Reported measurements

Ta (bcc) by measurement -> elastic constant C11 267 GPa
LiF (Fm-3m, B1, adiabatic, 298 K) by measurement -> elastic constant C11 114 GPa